formula	unit cell (measured)
Cs3BAs2	a = 10.06 Å, b = 9.87 Å, c = 10.171 Å
NaCa2Al5Si5O20(H2O)6 (thomsonite, natural, Old Kilpatrick, near-ideal composition)	a = 13.051 Å, b = 13.092 Å, c = 13.263 Å
SrZn13 (Fm-3c, NaZn13 type (D2_3))	a = 12.22 Å
CuIn0.866Ga0.134S2 (I-42d, film, chalcopyrite, electrodeposited, annealed, Ga fraction from EDX)	a = 5.484 Å, c = 10.99 Å
Mo2N (tetragonal)	a = 4.2 Å, c = 8.01 Å
Mn2Ti3O8 (cation-deficient ordered spinel)	a = 8.48 Å
Sm3S4 (stoichiometric sample, smaller lattice constant)	a = 8.52 Å
LiAl(SiO3)2 (β-spodumene, tetragonal)	a = 7.533 Å, c = 9.154 Å
LiCu2BP2O8(OH)2 (monoclinic)	a = 15.097 Å, b = 4.762 Å, c = 9.659 Å
GeSe (orthorhombic, 298 K)	a = 4.387 Å, b = 3.837 Å, c = 10.83 Å
WS2 (P63/mmc, hexagonal)	a = 3.155 Å, c = 12.35 Å
(H3O)Ti2B(PO4)4(H2O) (tetragonal)	a = 6.321 Å, c = 16.436 Å
Yb(NO3)3(H2O)3	a = 6.938 Å, b = 7.256 Å, c = 10.906 Å
AlO(OH) (boehmite)	a = 2.86 Å
TiSi (oP8)	a = 3.618 Å, b = 6.492 Å, c = 4.973 Å
TiC (Fm-3m, rock salt, arc-melted)	a = 4.332 Å
Zr2Ni (I4/mcm, CuAl2 type)	a = 6.47 Å, c = 5.24 Å
Ga2Te3 (F-43m, α, cubic)	a = 5.89 Å
Li1.130Mn0.464Ni0.203Co0.203O2 (R-3m, powder, layered alpha-NaFeO2 type, average hexagonal cell, Li2MnO3-type ordering present)	a = 2.849 Å, c = 14.217 Å
MgCe6Si2S14 (hexagonal)	a = 10.272 Å
Al28C6O21N6 (powder, rhombohedral, hexagonal setting)	a = 5.459 Å, c = 14.952 Å
CrS (P63/mmc, NiAs type, composition may deviate from nominal)	a = 3.46 Å, c = 5.76 Å
PbO (α, tetragonal)	a = 3.97 Å, c = 5.02 Å
Ti3SiC2 (312 MAX phase)	a = 3.07 Å, c = 17.67 Å